Values from experiment

- SmBaCo2O5 (layered perovskite, oxygen content 5+delta): linear thermal expansion coefficient (lab-measured) 21.2 10⁻⁶/K
- TiO2 (rutile, in the basal plane, 293 K): linear thermal expansion coefficient (lab-measured) 7.1 10⁻⁶/K
- Cd(CN)2 (interpenetrated diamondoid, cubic): linear thermal expansion coefficient (lab-measured) -20.4 10⁻⁶/K
- GaN (P63mc, wurtzite, in the basal plane): linear thermal expansion coefficient (lab-measured) 5.59 10⁻⁶/K
- Si3N4 (ceramic, recommended mean for general purposes, 293 to 1273 K): linear thermal expansion coefficient (lab-measured) 3 10⁻⁶/K
- SiC: linear thermal expansion coefficient (lab-measured) 3.1 10⁻⁶/K
- Al2O3 (R-3c, ceramic, corundum, 99.9% pure, 1-6 um grains, 298 to 673 K): linear thermal expansion coefficient (lab-measured) 7.4 10⁻⁶/K
- V2AlC (average over a and c axes): linear thermal expansion coefficient (lab-measured) 9.4 10⁻⁶/K
- BaZr0.7Ce0.2Y0.1O3 (oxygen-deficient, dry Ar, cooling 1 K/min, possible partial hydration, 373 to 1023 K): linear thermal expansion coefficient (lab-measured) 8.5 10⁻⁶/K
- TaC0.99: linear thermal expansion coefficient (lab-measured) 6.3 10⁻⁶/K
- Al (piping material, 294 to 478 K): linear thermal expansion coefficient (lab-measured) 24.48 10⁻⁶/K
- TiO2 (293 to 673 K): linear thermal expansion coefficient (lab-measured) 9.3 10⁻⁶/K
- MgFeTaO5 (pseudobrookite, Cmcm setting, along c, 293 to 1293 K): linear thermal expansion coefficient (lab-measured) 13.7 10⁻⁶/K
- InN (P63mc, wurtzite, along c, 553 K): linear thermal expansion coefficient (lab-measured) 3.8 10⁻⁶/K
- Ag (at 273 or 293 K): linear thermal expansion coefficient (lab-measured) 19 10⁻⁶/K
- U (293 K): linear thermal expansion coefficient (lab-measured) 14.5 10⁻⁶/K
- Mg (in the basal plane): linear thermal expansion coefficient (lab-measured) 24.4 10⁻⁶/K
- W2C (along a): linear thermal expansion coefficient (lab-measured) 6.4 10⁻⁶/K
- Ca5(PO4)3OH (hexagonal apatite, linear regression of lattice parameter, relative to 0 C, along c, 293 to 1173 K): linear thermal expansion coefficient (lab-measured) 12.8 10⁻⁶/K
- LiF: linear thermal expansion coefficient (lab-measured) 32.3 10⁻⁶/K
- Au (1200 K): linear thermal expansion coefficient (lab-measured) 21.1 10⁻⁶/K
- (La0.8Sr0.2)0.8FeO3 (ceramic, perovskite, oxygen-deficient (3-delta), 298 to 1273 K): linear thermal expansion coefficient (lab-measured) 9.2 10⁻⁶/K
- Lu (along c, 100 K): linear thermal expansion coefficient (lab-measured) 17.5 10⁻⁶/K
- Pu (α): linear thermal expansion coefficient (lab-measured) 50.8 10⁻⁶/K
- YCa4O(BO3)3 (along c, 293 to 1173 K): linear thermal expansion coefficient (lab-measured) 12.8 10⁻⁶/K
- CaAl2Si2O8 (ceramic, anorthite, 95 to 97% pure, 298 to 473 K): linear thermal expansion coefficient (lab-measured) 4 10⁻⁶/K
- BAs (298 K): linear thermal expansion coefficient (lab-measured) 3.6 10⁻⁶/K
- Pt0.899Ir0.101 (273 to 973 K): linear thermal expansion coefficient (lab-measured) 9.76 10⁻⁶/K
- CaCO3 (in the basal plane): linear thermal expansion coefficient (lab-measured) -6 10⁻⁶/K
- U (α, 298 to 773 K): linear thermal expansion coefficient (lab-measured) 17.9 10⁻⁶/K
- Al0.5Ga0.5PO4 (low cristobalite, orthorhombic, mean below transition to cubic phase, along b): linear thermal expansion coefficient (lab-measured) 22.4 10⁻⁶/K
- Ni0.939Ti0.061 (well-annealed, provisional value, 293 K): linear thermal expansion coefficient (lab-measured) 14.4 10⁻⁶/K